As measured, Na3CoF6 (high-spin Co3+, for Co) is found to have an effective paramagnetic moment of 5.4 μB. PuCoGa5 (P4/mmm, CeCoIn5 type, approximate, Curie-Weiss normal state, for Pu) was studied experimentally, and its effective paramagnetic moment equals 0.75 μB.